Measured properties

formula	refractive index (measured)
Al2O3 (at 2.18e+06 nm, millimetre-wave)	3.1
InSb (F-43m, at 7870 nm, zinc-blende)	4
Al (film, at 600 nm, thick annealed film)	0.97
Te (at 10600 nm, class 32, in the basal plane)	4.8
(NH4)2Fe(SO4)2(H2O)6 (P21/c, at 589 nm, mohrite, least principal value)	1.486
Zn2SiO4 (at 589 nm, willemite, along c, 298 K)	1.723
Na2Si2O5 (at 589 nm, middle principal value)	1.505
MgO (polycrystal, at 3300 nm, hot-pressed, microcrystalline)	1.66